{"formula": "As8S9 (P2/c, alacranite, calculated from cell)", "source": "measured", "density [g/cm³]": 3.43}
{"formula": "Pu (293 K)", "source": "measured", "density [g/cm³]": 19.84}
{"formula": "H2O (ice XI (orthorhombic))", "source": "measured", "density [g/cm³]": 0.92}
{"formula": "Ac2O3 (P-3m1, hexagonal La2O3 type, X-ray density from lattice constants)", "source": "measured", "density [g/cm³]": 9.19}
{"formula": "Na3AlF6 (cryolite)", "source": "measured", "density [g/cm³]": 2.98}
{"formula": "Fe (Im-3m, α (bcc), 298 K)", "source": "measured", "density [g/cm³]": 7.9}
{"formula": "Li3Sb (Fm-3m, β, BiF3 type)", "source": "measured", "density [g/cm³]": 3.34}
{"formula": "SnS (orthorhombic)", "source": "measured", "density [g/cm³]": 5.2}
{"formula": "Li (Im-3m, bcc, corrected for 0.27% Al impurity, 293 K)", "source": "measured", "density [g/cm³]": 0.534}
{"formula": "ZrC (specific gravity relative to water, 298 K)", "source": "measured", "density [g/cm³]": 6.8}
{"formula": "BaFe11AlO19 (powder, M-type hexaferrite)", "source": "measured", "density [g/cm³]": 5.22}
{"formula": "YB12 (cubic, theoretical (X-ray) density)", "source": "measured", "density [g/cm³]": 3.44}
{"formula": "Fe4As2O11 (angelellite)", "source": "measured", "density [g/cm³]": 4.87}
{"formula": "Pt (nominal density)", "source": "measured", "density [g/cm³]": 21.45}
{"formula": "Ca2Fe2Si5O14(OH) (babingtonite, approximate, natural mineral)", "source": "measured", "density [g/cm³]": 3.36}
{"formula": "AuSb2 (Pa-3, aurostibite, from X-ray cell)", "source": "measured", "density [g/cm³]": 9.91}
{"formula": "Al2TiO5 (298 K)", "source": "measured", "density [g/cm³]": 3.67}
{"formula": "Yb2S3", "source": "measured", "density [g/cm³]": 6.04}
{"formula": "Pr (dhcp)", "source": "measured", "density [g/cm³]": 6.77}
{"formula": "Cu2Pb2(SeO4)(SeO3)(OH)4 (schmiederite, monoclinic, calculated from X-ray cell)", "source": "measured", "density [g/cm³]": 5.63}
{"formula": "Ni2(CO3)(OH)2 (nullaginite, calculated from X-ray cell)", "source": "measured", "density [g/cm³]": 4.07}
{"formula": "BeAl2O4 (chrysoberyl, alexandrite variety)", "source": "measured", "density [g/cm³]": 3.73}
{"formula": "Mo2C (β, hexagonal)", "source": "measured", "density [g/cm³]": 9.18}
{"formula": "CeB6 (Pm-3m, cubic, CsCl type)", "source": "measured", "density [g/cm³]": 4.8}
{"formula": "Th(NO3)4(H2O)5", "source": "measured", "density [g/cm³]": 2.8}
{"formula": "Tl4GeS4 (monoclinic, X-ray density)", "source": "measured", "density [g/cm³]": 6.84}
{"formula": "FeO(OH) (Cmcm, γ (lepidocrocite), 298 K)", "source": "measured", "density [g/cm³]": 3.973}
{"formula": "NpAl3", "source": "measured", "density [g/cm³]": 6.817}
{"formula": "ZnSO4(H2O)6 (monoclinic)", "source": "measured", "density [g/cm³]": 2.074}
{"formula": "Na2.9Ca0.8K0.2Al3.7Si8.3O24.2Cl0.7(CO3)0.2 (P42/n, marialite (scapolite), from X-ray cell)", "source": "measured", "density [g/cm³]": 2.599}
{"formula": "Fe (electrolytic, rolled, 293 K)", "source": "measured", "density [g/cm³]": 7.9}
{"formula": "SrRh2 (Fd-3m, Cu2Mg type (C15))", "source": "measured", "density [g/cm³]": 8.605}